Laboratory data

According to lab measurements, Ca2B6O11(H2O)5 (colemanite, along b, 203 K) has a spontaneous polarisation of 0.65 μC/cm².